By experiment, one obtains for Nb2O5 a linear thermal expansion coefficient of 1.8 10⁻⁶/K.
By experiment, one obtains for TaC (cubic) a linear thermal expansion coefficient of 7.1 10⁻⁶/K.